{"formula": "Ag (enthalpy of atomization at 298 K, 298 K)", "source": "measured", "cohesive energy [kJ/mol]": 284.55}
{"formula": "InAs (298 K)", "source": "measured", "cohesive energy [kJ/mol]": 604}
{"formula": "Cs (standard enthalpy of atomization at 25 C, most stable form, 298 K)", "source": "measured", "cohesive energy [kJ/mol]": 78.2}
{"formula": "Dy (atomization enthalpy at 298 K, 298 K)", "source": "measured", "cohesive energy [kJ/mol]": 290.4}
{"formula": "Sc (enthalpy of atomization at room temperature, 298 K)", "source": "measured", "cohesive energy [kJ/mol]": 378}
{"formula": "Na (heat of atomisation)", "source": "measured", "cohesive energy [kJ/mol]": 109}
{"formula": "Si (atomisation enthalpy at 298 K, from the element's standard state, 298 K)", "source": "measured", "cohesive energy [kJ/mol]": 450}
{"formula": "Zr (0 K)", "source": "measured", "cohesive energy [kJ/mol]": 607.5}
{"formula": "Tl (standard enthalpy of atomization at 298 K, 298 K)", "source": "measured", "cohesive energy [kJ/mol]": 182}
{"formula": "Sc (enthalpy of atomisation at 25 C, 298 K)", "source": "measured", "cohesive energy [kJ/mol]": 376}
{"formula": "As (rhombohedral, enthalpy of atomization at 298 K, 298 K)", "source": "measured", "cohesive energy [kJ/mol]": 302.5}
{"formula": "Zn (standard atomization enthalpy)", "source": "measured", "cohesive energy [kJ/mol]": 130}
{"formula": "C (graphite, heat of sublimation)", "source": "measured", "cohesive energy [kJ/mol]": 710}
{"formula": "Sr (atomization enthalpy at 298 K, not 0 K, 298 K)", "source": "measured", "cohesive energy [kJ/mol]": 164}
{"formula": "Sc (atomization enthalpy at 298 K, 298 K)", "source": "measured", "cohesive energy [kJ/mol]": 389}
{"formula": "In (enthalpy of atomization at room temperature, 298 K)", "source": "measured", "cohesive energy [kJ/mol]": 244}